Experimental results

By experiment, one obtains for Co2MnGe a unit cell of a = 5.75 Å.

Measurements on MnSe0.8Te0.2 (Fm-3m, powder, NaCl type, 300 K) yield a unit cell of a = 5.54 Å.

Measurements on Pt3Tm (Pm-3m, ordered Cu3Au type) yield a unit cell of a = 4.04 Å.

Measurements on BaCuSm2O5 yield a unit cell of a = 7.28 Å, b = 12.4 Å, c = 5.74 Å.

Measurements on Ca2SiO4 (powder, β) yield a unit cell of a = 5.51 Å, b = 6.75 Å, c = 9.32 Å.

By experiment, one obtains for MgHg (CsCl type) a unit cell of a = 3.45 Å.

By experiment, one obtains for CaEr2S4 (Yb3S4 type) a unit cell of a = 12.87 Å, b = 13.01 Å, c = 3.85 Å.

By experiment, one obtains for NaAlSi2O6(H2O) (analcime, orthorhombic Ibca) a unit cell of a = 13.73 Å, b = 13.71 Å, c = 13.74 Å.

By experiment, one obtains for Ba0.5OsO3 (body-centred cubic) a unit cell of a = 9.33 Å.

Measurements on KAl2(AlSi3O10)(OH)2 (muscovite-3T) yield a unit cell of a = 5.2 Å, c = 29.97 Å.

Measurements on NH4Cl (Pm-3m, CsCl type, 293 K) yield a unit cell of a = 3.86 Å.

By experiment, one obtains for KSb4F13 (I-4) a unit cell of a = 9.64 Å, c = 6.37 Å.